When CdTe (with InSb) is measured, the size of the valence band offset is 0.87 eV.

When ZnSe (film, (001) face, zincblende, Se-rich interface, MBE-grown, with GaAs, GaAs's edge is higher) is measured, the size of the valence band offset is 0.58 eV.